Q: What magnetic order has been measured for Fe0.021Sn0.979S2 (2 K)?
A: ferromagnetic.

Task: give the experimental result for Li4FeSbO6 (C2/m).
Answer: magnetic order antiferromagnetic

Q: What magnetic order has been measured for EuTiO3?
A: antiferromagnetic.

Q: What magnetic order has been measured for CeRu2Al10 (Cmcm, YbFe2Al10 type)?
A: antiferromagnetic.

Q: What magnetic order has been measured for LiTbF4 (uniaxial)?
A: ferromagnetic.

Task: give the experimental result for PbCuSO4(OH)2 (incommensurate helical, 1.7 K).
Answer: magnetic order antiferromagnetic

Q: What magnetic order has been measured for LuVO3 (orthorhombic perovskite)?
A: antiferromagnetic.

Q: What magnetic order has been measured for NdPt2?
A: ferromagnetic.